- CeCo2P2: magnetic order (lab-measured) antiferromagnetic
- UPdSb (P63/mmc, CaIn2 type): magnetic order (lab-measured) ferromagnetic
- HoGa (Cmcm, powder, CrB type): magnetic order (lab-measured) ferromagnetic
- BiCrO3 (with weak ferromagnetism): magnetic order (lab-measured) antiferromagnetic
- (Pd0.75Ag0.25)0.99Fe0.01: magnetic order (lab-measured) ferromagnetic
- Sr2IrO4 (I41/a, canted, with weak ferromagnetic moment): magnetic order (lab-measured) antiferromagnetic
- Ge0.96Mn0.04Te (polycrystal, 1.2e+21 carriers per cm³, rhombohedrally distorted NaCl): magnetic order (lab-measured) ferromagnetic
- CoCO3 (canted, weak spontaneous magnetisation below Néel temperature): magnetic order (lab-measured) antiferromagnetic